Experimental results

composition & method & magnetic order \\
\hline
Fe81Zr7B12 (amorphous, melt-spun ribbon, ferromagnetic at room temperature, 298 K) & experiment & ferromagnetic \\
MnO2 (β, helical) & experiment & antiferromagnetic \\
Nd(Co0.56Fe0.44)9Si2 (I41/amd, polycrystal, BaCd11-derived tetragonal) & experiment & ferromagnetic \\
NiPSe3 & experiment & antiferromagnetic \\
BaNi2Fe16O27 (W-type) & experiment & ferrimagnetic \\
Co (ε) & experiment & ferromagnetic \\
LaMnO3 (perovskite) & experiment & antiferromagnetic \\
Mn3NiN & experiment & antiferromagnetic \\